Reported measurements

Q: What superconducting temperature has been measured for BiPtTe (C2)?
A: 1.15 K.

Q: What superconducting temperature has been measured for PrOs4Sb12 (sample 1, broad single jump)?
A: 1.81 K.

Q: What superconducting temperature has been measured for CaFe0.9Co0.1AsF (polycrystal)?
A: 22 K.

Task: give the experimental result for UBe13 (L-type variant, approximate value).
Answer: superconducting temperature 0.75 K

Task: give the experimental result for Nb0.95Mo0.05 (bcc).
Answer: superconducting temperature 7.84 K

Q: What superconducting temperature has been measured for YBa2Cu2.4Ni0.6O6.94 (orthorhombic 1-2-3, onset)?
A: 67 K.

Task: give the experimental result for RuSr2GdCu2O8 (Ru-1212, approximate, sample dependent).
Answer: superconducting temperature 45 K

Task: give the experimental result for Tc.
Answer: superconducting temperature 8.24 K

Task: give the experimental result for W (film, film produced below 10 K).
Answer: superconducting temperature 4.1 K

Q: What superconducting temperature has been measured for U6Co?
A: 2.33 K.

Q: What superconducting temperature has been measured for PdTe (P63/mmc, B8_1)?
A: 3.85 K.

Q: What superconducting temperature has been measured for In?
A: 3.41 K.

Task: give the experimental result for Bi1.8Pb0.2Ba1.95Ti0.05Ca2Cu3O10 (ceramic, midpoint of resistive transition, nominal composition).
Answer: superconducting temperature 114.55 K

Task: give the experimental result for TiO (Fm-3m, NaCl type, maximum, vacancies reduced by high-pressure annealing).
Answer: superconducting temperature 2.3 K

Q: What superconducting temperature has been measured for Bi2Sr2CaCu2O8 (film, optimally doped, 150 nm flake peeled from single crystal)?
A: 91 K.

Task: give the experimental result for C (Fd-3m, diamond, heavily boron-doped).
Answer: superconducting temperature 11.4 K

Task: give the experimental result for BiRu.
Answer: superconducting temperature 5.7 K

Task: give the experimental result for Tl0.5Pb0.5Sr2CaCu2O7 (zero resistance).
Answer: superconducting temperature 80 K

Q: What superconducting temperature has been measured for NbN (Fm-3m, δ, B1 (NaCl), approximate, nearly stoichiometric)?
A: 16 K.

Q: What superconducting temperature has been measured for ErRh4B4 (upper transition; superconductivity lost again near 0.71 K on cooling)?
A: 8.7 K.

Q: What superconducting temperature has been measured for Bi3Rh (NiB3 type, orthorhombic)?
A: 3.2 K.

Task: give the experimental result for Ba0.6K0.4BiO3 (perovskite, approximate, stated as near 30 K).
Answer: superconducting temperature 30 K

Task: give the experimental result for Tl2Ca2Ba2Cu3O10 (approximate maximum value).
Answer: superconducting temperature 128 K

Task: give the experimental result for Tl2Ba2CuO6 (Cmce, powder, orthorhombic Tl-2201).
Answer: superconducting temperature 90 K